Some typical values of the band gap are 1.63 eV for Cs2Hg6S7, 0 eV for BaCsFe4As4, 2.67 eV for CsCdTbSe3 and 3.8 eV for CsYSiS4.